## Al2(SO4)3(H2O)18 (at 589 nm, greatest principal value)
Lab-measured results
refractive index: 1.496

## Si (at 633 nm, 300 K)
Lab-measured results
refractive index: 3.94

## Mn2SiO4 (Pnma, at 589 nm, olivine, middle principal value)
Lab-measured results
refractive index: 1.81

## Bi2Te3 (over 8-14 um wavelength, in the basal plane)
Lab-measured results
refractive index: 9.2

## Al (at 1319 nm)
Lab-measured results
refractive index: 1.23

## Ag3AsS3 (at 10600 nm, along c, 293 K)
Lab-measured results
refractive index: 2.5

## ZnS (F-43m, at 365 nm, sphalerite)
Lab-measured results
refractive index: 2.679

## BaMgF4 (at 532 nm, along c)
Lab-measured results
refractive index: 1.467

## Si (photonic waveguide material)
Lab-measured results
refractive index: 3.5

## CaSi2AlGaO8 (at 589 nm, greatest principal value)
Lab-measured results
refractive index: 1.611

## Mo (at 443 nm)
Lab-measured results
refractive index: 3.08

## Na3Fe(CN)6(H2O)2 (at 589 nm, middle principal value)
Lab-measured results
refractive index: 1.549